| formula | Schottky barrier for electrons [eV], lab-measured |
|---|---|
| Si ((111) face, n-type, type B layer grown at room temperature, unannealed, interface probably disordered, with NiSi2) | 0.67 |
| GaN (P63mc, (0001) face, wurtzite, n-type, Ga-polar, effective barrier, with Pt) | 1.1 |
| GaAs ((001) face, Co deposited by electroless deposition, with Co) | 1 |
| GaAs ((110) face, n-type, air-exposed cleaved surface, unannealed, with Au, I-V) | 0.83 |
| SiC (P63mc, (0001) face, 4H, as deposited, with Mo) | 1.08 |
| GaN (5 nm metal film, annealed 450 C in N2, with Ni) | 0.96 |
| GaN (ion sputtered and annealed surface, with Pt) | 1.65 |
| GaP (chemically prepared surface, with Al, 298 K) | 1.14 |
| GaAs (2e+17 carriers per cm³, n-type, Ti-Pt-Au contact, unimplanted control, ideality factor 1.12, with Ti) | 0.7 |
| Si ((111) face, n-type, epitaxial silicide, laterally homogeneous, image-force lowering not corrected, with CoSi2) | 0.68 |
| GaP ((-1-1-1) face, n-type, substrate at 120 C during evaporation, with Au) | 1.31 |
| CdSe (vacuum-cleaved surface, with Au, 298 K) | 0.49 |
| GaAs (Au/Mo/Ti multilayer contact, as deposited, with Ti) | 0.8 |
| GaAs ((110) face, n-type, air-exposed surface, after annealing up to 370 C, with Cr) | 0.76 |
| GaAs (as deposited, unannealed, approximate value, with Al) | 0.7 |
| GaAs ((110) face, n-type, clean UHV-cleaved surface, unannealed, with Au, I-V) | 0.92 |
| SiC (P63mc, (0001) face, 4H, n-type, as-deposited contact, with Pt) | 1.883 |
| Si ((111) face, clean cleaved surface, with Co) | 0.61 |
| Si ((111) face, Pb on Si(111) 7x7 surface, with Pb) | 0.7 |
| SiO2 (amorphous, film, with Pt) | 4.3 |
| Si ((100) face, n-type, epitaxial (100), 8-fold interface, 1x2 reconstructed, with CoSi2) | 0.71 |
| ZnO (n-type; average where reported values spread, with Cu, 300 K) | 0.45 |
| GaAs (before heat treatment, ideality factor 1.01, with Al, 298 K) | 0.74 |
| CdTe (n-type, clean cleaved surface, approximate, with Au) | 0.9 |